CuAl0.5Ga0.5Se2 is characterized by a band gap of 2.21 eV.

GaMo3 is a metallic conductor, and has no band gap.